Laboratory data

Experiment gives SbBr3 (298 K) a formation enthalpy of -259.4 kJ/mol.
Experiment gives SrCO3 (298 K) a formation enthalpy of -1218.4 kJ/mol.
Experiment gives SrSO4 (298 K) a formation enthalpy of -1454 kJ/mol.
Experiments find that CaMg2 (hexagonal, 298 K) has a formation enthalpy of -39.3 kJ/mol.
Experiment gives Tl2O3 (298 K) a formation enthalpy of -390.6 kJ/mol.
Experiments find that Ta2O5 (298 K) has a formation enthalpy of -2090 kJ/mol.
Experiment gives CrO2 a formation enthalpy of -581.2 kJ/mol.
Experiments find that Cr2O3 (298 K) has a formation enthalpy of -1142 kJ/mol.
Experiment gives Li3N (hexagonal, 298 K) a formation enthalpy of -164.8 kJ/mol.
Experiments find that NaF (298 K) has a formation enthalpy of -576.6 kJ/mol.
Experiments find that Li3Bi has a formation enthalpy of -230 kJ/mol.
Experiment gives UO2F2 (trigonal, 298 K) a formation enthalpy of -1650 kJ/mol.